Measured properties

Researchers measured Ho (conical ferromagnetic to helical transition) and found that its Curie temperature is 19 K.
Researchers measured UPt (polycrystal, weak extra X-ray lines in sample) and found that its Curie temperature is 27 K.
Researchers measured MnFe2O4 (Fd-3m, inverse spinel) and found that its Curie temperature is 575 K.
Researchers measured NiMn2O4 (cation distribution parameter y = 0.93) and found that its Curie temperature is 116 K.
Researchers measured Er (onset of ferromagnetic c-axis component) and found that its Curie temperature is 20 K.
Researchers measured CoCr2O4 (spinel, onset of collinear ferrimagnetic order) and found that its Curie temperature is 97 K.
When EuO (Fm-3m, NaCl type) is measured, the Curie temperature is 68 K.
When Co1.4Ni0.6VO4 (Fd-3m, spinel) is measured, the Curie temperature is 176 K.